Laboratory data

NaLiAl4Si2O10(OH)2 (ephesite-2M1, 298 K) was studied experimentally, and its monoclinic angle β equals 95.2 °.

KAuBr4(H2O)2 (H4_19 type) was studied experimentally, and its monoclinic angle β equals 94.4 °.

CuTm3.33Pb1.5Se7 (monoclinic) was studied experimentally, and its monoclinic angle β equals 104.34 °.

As measured, As2O3 (claudetite, monoclinic) is found to have a monoclinic angle β of 94.27 °.

As measured, Ga (β) is found to have a monoclinic angle β of 92 °.

As measured, BaBi0.4Pb0.6O3 (ceramic, perovskite, pseudo-monoclinic cell, pseudo-monoclinic perovskite subcell, a = c, 293 K) is found to have a monoclinic angle β of 90.25 °.

As measured, Cs0.33MoO3 is found to have a monoclinic angle β of 94.4 °.

Pb2O(CrO4) (phoenicochroite) was studied experimentally, and its monoclinic angle β equals 115.2 °.

Li2SO4(H2O) (monoclinic) was studied experimentally, and its monoclinic angle β equals 107.58 °.

CoYbB5O10 (monoclinic) was studied experimentally, and its monoclinic angle β equals 93.9 °.

As measured, Ga9S8Br11 (monoclinic) is found to have a monoclinic angle β of 121.5 °.

ZrO2 (monoclinic, 298 K) was studied experimentally, and its monoclinic angle β equals 98.8 °.